Laboratory data

formula, source, magnetic order
"MnO (film, thin film on Ag(100))", measured, antiferromagnetic
UPt3 (small moment), measured, antiferromagnetic
"MnF2 (tetragonal, low temperature)", measured, antiferromagnetic
"ErRhSi (Pnma, TiNiSi type)", measured, antiferromagnetic
Sr2CoReO6 (perovskite), measured, antiferromagnetic
SrGd2Fe2O7, measured, antiferromagnetic
"La2CuO4 (layered perovskite, canted, plane moments cancel in zero field)", measured, antiferromagnetic
"Bi2NiMnO6 (distorted double perovskite, synthesised at 6 GPa)", measured, ferromagnetic
"Ni3Al (Pm-3m, L1_2 (Cu3Au type), weak itinerant ferromagnet)", measured, ferromagnetic
NdOs4Sb12, measured, ferromagnetic
"Ho0.9Tb0.1 (slightly out-of-plane ferromagnet, helical at higher temperature)", measured, ferromagnetic
"ErFeO3 (Pnma, canted, weak ferromagnetism)", measured, antiferromagnetic
"NdMn2Ge2 (I4/mmm, powder, ThCr2Si2 type)", measured, ferromagnetic
PbFe12O19 (magnetoplumbite), measured, ferrimagnetic
La2NiO4 (stoichiometric), measured, antiferromagnetic
NdNi2Fe2B, measured, ferromagnetic
"ErAlO3 (orthorhombic, metastable phase)", measured, antiferromagnetic
"YCo3 (amorphous, film, collinear, nominal composition, 4.2 K)", measured, ferromagnetic
"Fe0.70Mn0.25Al0.05 (Fm-3m, fcc disordered)", measured, antiferromagnetic
"K2FeF5 (Pna21, slightly canted from b axis)", measured, antiferromagnetic
BaFe18O27 (W-type), measured, ferrimagnetic
Gd5Si4, measured, ferromagnetic
"Zn0.8Fe0.2O (film, sputtered film on Al2O3 (0001), hysteresis at room temperature, 298 K)", measured, ferromagnetic
Gd0.1Y0.9 (spiral), measured, antiferromagnetic